{"formula": "CeTiTaO6 (ceramic, aeschynite, at microwave frequency)", "source": "measured", "static permittivity": 46}
{"formula": "Pb3V2O8 (ceramic, approximate value, 298 K)", "source": "measured", "static permittivity": 30}
{"formula": "K2SO4 (orthorhombic, static; vertical axis, along c)", "source": "measured", "static permittivity": 4.48}
{"formula": "LiGaO2 (for longitudinal-wave transducer element)", "source": "measured", "static permittivity": 8.5}
{"formula": "Gd2O3 (film, cubic)", "source": "measured", "static permittivity": 14}
{"formula": "LaAlO3", "source": "measured", "static permittivity": 25.1}
{"formula": "DyTiTaO6 (ceramic, aeschynite, at microwave frequency)", "source": "measured", "static permittivity": 34.6}
{"formula": "AgBr (1.5 K)", "source": "measured", "static permittivity": 10.6}
{"formula": "GaAs (low temperature)", "source": "measured", "static permittivity": 13.1}
{"formula": "RbCl (Fm-3m, NaCl structure, 500 Hz to 20 MHz, 300 K)", "source": "measured", "static permittivity": 4.9}
{"formula": "(K0.47Na0.47Li0.06)0.985Bi0.005NbO3 (at 1 kHz)", "source": "measured", "static permittivity": 1020}
{"formula": "MgTiO3", "source": "measured", "static permittivity": 17}
{"formula": "Tl2CO3 (at 400 MHz)", "source": "measured", "static permittivity": 17}
{"formula": "Si3N4 (amorphous, film, gate dielectric, approximate)", "source": "measured", "static permittivity": 7.6}
{"formula": "Cr2O3 (R-3c, corundum, along c, 298 K)", "source": "measured", "static permittivity": 10.93}
{"formula": "Mg4Nb2O9 (ceramic, microwave frequency)", "source": "measured", "static permittivity": 11}
{"formula": "Ho2O3 (at 0.5 to 1.5 MHz, 293 K)", "source": "measured", "static permittivity": 12.3}
{"formula": "Bi24Fe2O39 (film, annealed at 450 °C, on platinized silicon)", "source": "measured", "static permittivity": 113}
{"formula": "LiCl (Fm-3m, NaCl structure, 350 K)", "source": "measured", "static permittivity": 12.08}
{"formula": "Ca0.7Sm0.3Ti0.7Ga0.3O3 (ceramic, microwave frequency)", "source": "measured", "static permittivity": 51}
{"formula": "Y3Al5O12 (garnet, microwave frequency)", "source": "measured", "static permittivity": 10.6}
{"formula": "LiTaO3 (approximate typical value)", "source": "measured", "static permittivity": 60}
{"formula": "CaTiSiO5 (titanite)", "source": "measured", "static permittivity": 45}
{"formula": "SrTiO3 (film, at 100 kHz, ozone-treated epitaxial sputtered film on LaAlO3, 298 K)", "source": "measured", "static permittivity": 275}
{"formula": "S (orthorhombic (rhombic), along b)", "source": "measured", "static permittivity": 3.97}
{"formula": "SnTe (rock salt, 300 K)", "source": "measured", "static permittivity": 1200}
{"formula": "SiO2 (amorphous, 293 K)", "source": "measured", "static permittivity": 3.82}
{"formula": "TlI (at 1 MHz, 298 K)", "source": "measured", "static permittivity": 21.8}
{"formula": "Al2O3 (film, 60 nm gate dielectric film)", "source": "measured", "static permittivity": 9}
{"formula": "LiNbO3 (free (constant stress), along c)", "source": "measured", "static permittivity": 30}
{"formula": "S (at 100 Hz to 1 kHz, along a, 298 K)", "source": "measured", "static permittivity": 3.75}
{"formula": "MgO (at 10 GHz)", "source": "measured", "static permittivity": 9.8}